Experimental results

formula, source, unit cell
"Al6Si2O13 (mullite, 298 K)", experimental, "b = 7.68 Å, c = 2.89 Å"
"Ga2Se3 (F-43m, zincblende, disordered metal vacancies)", experimental, a = 5.429 Å
Cu1.4Mo6Se8 (rhombohedral Chevrel phase), experimental, "a = 9.865 Å, c = 10.8 Å"
YBa2Cu3O6.75 (orthorhombic), experimental, "a = 3.822 Å, b = 3.885 Å, c = 11.697 Å"
Ca (fcc), experimental, a = 5.59 Å
CdO (cubic), experimental, a = 4.695 Å
"HfC (fcc, pyrolytic deposit)", experimental, a = 4.63 Å
Cr3B4 (D7b), experimental, "a = 2.98 Å, b = 13.02 Å, c = 2.95 Å"
"Eu2Si2O7 (triclinic, triclinic, alpha 91.65, beta 92.24, gamma 90.44 deg)", experimental, "a = 8.517 Å, b = 12.848 Å, c = 5.385 Å"
"CeC (Fm-3m, NaCl type)", experimental, a = 5.135 Å
Nb3B4 (D7b), experimental, "a = 3.32 Å, b = 14.11 Å, c = 3.15 Å"
Tb2Co3Ge5 (Lu2Co3Si5 type), experimental, "a = 9.649 Å, b = 11.83 Å, c = 5.715 Å"
Dy4.67(GeO4)3O (P63/m), experimental, c = 6.808 Å
"Pu2S3 (I-43d, Th3P4 type)", experimental, a = 8.454 Å
"NbN0.40 (β, hexagonal, N-poor boundary)", experimental, "a = 3.056 Å, c = 4.955 Å"
"Ca9SrCO3(PO4)6 (P63/m, H5_7 type)", experimental, a = 9.45 Å
"CeTe3 (CeTe3 type, oS16)", experimental, "a = 4.398 Å, b = 4.398 Å, c = 25.99 Å"
"TiO2 (I41/amd, anatase, nonstandard C-centred cell, Z = 8)", experimental, "a = 5.36 Å, c = 9.53 Å"
CsCuCl3 (hexagonal), experimental, "a = 7.216 Å, c = 18.178 Å"
GdCrB4 (298 K), experimental, a = 5.953 Å
"TiO (Fm-3m, B1)", experimental, a = 4.17 Å
(NH4)2.46Cs0.54Ga2(PO4)3 (monoclinic), experimental, "a = 13.392 Å, b = 10.358 Å, c = 9.044 Å"
"AlN (P63mc, wurtzite, bulk macrocrystals)", experimental, "a = 3.111 Å, c = 4.978 Å"
La (hexagonal), experimental, "a = 3.77 Å, c = 12.131 Å"